Values from experiment

[experimental] Sr4.2Na1.6Nb10O30 (approximate, at 1 kHz, single-domain, along c, 298 K): static permittivity = 1000
[experimental] NH4H2PO4 (point group -42m, constant stress, along c): static permittivity = 15
[experimental] KH2AsO4 (clamped (constant strain), along c): static permittivity = 19
[experimental] SrTiO3 (0.5 mm plate used as gate dielectric): static permittivity = 300
[experimental] Be2SiO4 (phenacite, at 1 MHz, average over directions): static permittivity = 6.2
[experimental] SiO2 (quartz, at 500 Hz, along c): static permittivity = 4.4
[experimental] Al2O3 (ceramic, 99.5% alumina, at 1 GHz, 1073 K): static permittivity = 11
[experimental] SrTiO3 (perovskite, at 1 MHz): static permittivity = 277
[experimental] ZrO2 (film, approximate value): static permittivity = 24
[experimental] Si3N4 (300 K): static permittivity = 7.5
[experimental] Si2ON2 (amorphous, film): static permittivity = 7
[experimental] Pb0.46Ca0.54(Fe0.5Nb0.5)0.95Sn0.05O3 (ceramic, microwave frequency): static permittivity = 88
[experimental] (K0.44Na0.52Li0.04)(Nb0.84Ta0.1Sb0.06)O3 (ceramic, textured): static permittivity = 1570
[experimental] GaAs (at 3 GHz): static permittivity = 13
[experimental] Ba4Nd9.333Ti16.5Ga2O54 (ceramic, orthorhombic tungsten bronze, at microwave frequency): static permittivity = 73
[experimental] CoTa2O6 (ceramic, at microwave frequency): static permittivity = 29
[experimental] Ba3Zn0.7Co0.3NbTaO9 (ceramic, perovskite, microwave frequency, over 95.5% dense): static permittivity = 37
[experimental] MgO (ceramic, technical ceramic, at 48-62 Hz): static permittivity = 10
[experimental] BaTiO3 (tetragonal perovskite, approximate, relatively low frequency, 298 K): static permittivity = 5000
[experimental] YBa2NbO6 (ceramic, at 4.9 GHz, 300 K): static permittivity = 29
[experimental] PbS (Fm-3m, rocksalt, 300 K): static permittivity = 150
[experimental] SiO2 (amorphous, film, RF sputtered): static permittivity = 4
[experimental] BaTiO3 (tetragonal perovskite, approximate, below 100 MHz, 293 to 353 K): static permittivity = 1200
[experimental] Al2O3 (polycrystal, at 9.375 GHz, commercial fibre, >99% Al2O3): static permittivity = 9
[experimental] BaTiO3 (along polar axis, 298 K): static permittivity = 160
[experimental] KH2PO4 (constant strain, along a): static permittivity = 42
[experimental] BaTiO3 (film, cubic, 2.7 um film deposited at 700 C, heated at 1200 C in air): static permittivity = 1200
[experimental] SiO2 (amorphous, film, approximate, interconnect dielectric): static permittivity = 4.2
[experimental] Sr(Yb0.5Ta0.5)O3 (ceramic, at microwave frequency): static permittivity = 26
[experimental] Pb0.9La0.1(Zr0.65Ti0.35)0.975O3 (ceramic, PLZT 10/65/35): static permittivity = 5100
[experimental] Ba0.85Ca0.15Zr0.1Ti0.9O3 (film, at 1 kHz, maximum near zero bias, epitaxial film on SrTiO3, mixed orthorhombic and tetragonal, along [001], 298 K): static permittivity = 702
[experimental] SiO2 (film, MFI zeolite, pure-silica zeolite, polycrystalline in situ film): static permittivity = 2.7